Values from experiment

By experiment, one obtains for In (tetragonal, along c, 298 K) a linear thermal expansion coefficient of -5 10⁻⁶/K. Measurements on La1.7Bi0.3Mo2O9 (ceramic, 373 to 1073 K) yield a linear thermal expansion coefficient of 16 10⁻⁶/K. Measurements on Ni (hydrogen-reduced, compressed powder, 313 K) yield a linear thermal expansion coefficient of 12.79 10⁻⁶/K. By experiment, one obtains for HfN a linear thermal expansion coefficient of 6.9 10⁻⁶/K. Measurements on Ni (possibly elevated) yield a linear thermal expansion coefficient of 17.6 10⁻⁶/K. Measurements on Dy (along a, 293 K) yield a linear thermal expansion coefficient of 5.5 10⁻⁶/K. By experiment, one obtains for Fe (519 K) a linear thermal expansion coefficient of 14.44 10⁻⁶/K. Measurements on Ba0.5Sr0.5Co0.2Fe0.8O3 (Pm-3m, ceramic, includes chemical expansion from oxygen loss, in air, between room temperature and 900 C, oxygen content nominal) yield a linear thermal expansion coefficient of 26 10⁻⁶/K. Measurements on Ca0.5Hf2(PO4)3 (powder, NZP type, along c, 298 to 1273 K) yield a linear thermal expansion coefficient of 7.52 10⁻⁶/K. By experiment, one obtains for Al2O3 (sapphire, average over temperature, in the basal plane) a linear thermal expansion coefficient of 7.3 10⁻⁶/K. Measurements on Au (polycrystal, 273 to 673 K) yield a linear thermal expansion coefficient of 14.9 10⁻⁶/K. Measurements on U (α, along a) yield a linear thermal expansion coefficient of 25.41 10⁻⁶/K.